Laboratory data

According to lab measurements, In2O3 (at 1250 nm) has a refractive index of 1.95.
In the laboratory, Al2SiO4F2 (at 589.3 nm, topaz, greatest principal value) shows a refractive index of 1.625.
According to lab measurements, TiO2 (film, at 650 nm) has a refractive index of 2.72.
According to lab measurements, Al2(VO4)2(H2O)6.5 (at 589 nm, steigerite, mean index, cryptocrystalline, water content uncertain) has a refractive index of 1.71.